{"formula": "RbCl (polaron mass)", "source": "measured", "electron mass [m_e]": 1.038}
{"formula": "InSb (density-of-states)", "source": "measured", "electron mass [m_e]": 0.013}
{"formula": "InP (0 K)", "source": "measured", "electron mass [m_e]": 0.0808}
{"formula": "CdTe (298 K)", "source": "measured", "electron mass [m_e]": 0.11}
{"formula": "Ge (band curvature mass, approximate, transverse, 298 K)", "source": "measured", "electron mass [m_e]": 0.0815}
{"formula": "Ge (density-of-states, all 4 valleys combined, 300 K)", "source": "measured", "electron mass [m_e]": 0.56}
{"formula": "Ge (Fd-3m, diamond, longitudinal, 120 K)", "source": "measured", "electron mass [m_e]": 1.59}
{"formula": "CdTe (F-43m, zincblende, 77 K)", "source": "measured", "electron mass [m_e]": 0.096}
{"formula": "AgBr (band mass, without polaron correction)", "source": "measured", "electron mass [m_e]": 0.22}
{"formula": "InAs0.7Sb0.3 (film, 5.5e+18 carriers per cm³, heavily doped, vapor deposited, 300 K)", "source": "measured", "electron mass [m_e]": 0.044}
{"formula": "Si (Fd-3m, diamond, longitudinal)", "source": "measured", "electron mass [m_e]": 0.916}
{"formula": "InAs (conduction band edge)", "source": "measured", "electron mass [m_e]": 0.026}
{"formula": "InAs (band-edge mass)", "source": "measured", "electron mass [m_e]": 0.023}
{"formula": "GaN0.0021As0.9979 (film, undoped epilayer, free-to-bound transitions, 30 K)", "source": "measured", "electron mass [m_e]": 0.13}
{"formula": "SiC (P63mc, 4H, along c, 298 K)", "source": "measured", "electron mass [m_e]": 0.33}
{"formula": "ZnO (bare mass, magnetic field perpendicular to c)", "source": "measured", "electron mass [m_e]": 0.24}
{"formula": "Si (conductivity average)", "source": "measured", "electron mass [m_e]": 0.26}
{"formula": "TlSe (density-of-states)", "source": "measured", "electron mass [m_e]": 0.3}
{"formula": "PbS (n-type, band edge, L-point ellipsoid, transverse, 1.2 to 4.2 K)", "source": "measured", "electron mass [m_e]": 0.08}
{"formula": "InP (298 K)", "source": "measured", "electron mass [m_e]": 0.078}
{"formula": "Mg2Ge (Fm-3m, antifluorite)", "source": "measured", "electron mass [m_e]": 0.18}
{"formula": "GaAs (lower conduction-band valley)", "source": "measured", "electron mass [m_e]": 0.067}
{"formula": "CdS (P63mc, wurtzite, along c)", "source": "measured", "electron mass [m_e]": 0.18}
{"formula": "Si (density-of-states, all valleys included, 300 K)", "source": "measured", "electron mass [m_e]": 1.08}